The forbidden gap is 5.6 eV for magnesium silicon nitride (MgSiN2), 4.06 eV for magnesium wolframate, 2.04 eV for Cs2MgGe3Se8 and 4.0 eV for BaMg3SiN4.